Laboratory data

Task: give the experimental result for NaAl(CO3)(OH)2 (dawsonite).
Answer: unit cell a = 6.72 Å, b = 10.34 Å, c = 5.56 Å